Measured properties

Measurements on Al2O3 (R-3c, sapphire) yield a refractive index of 1.7.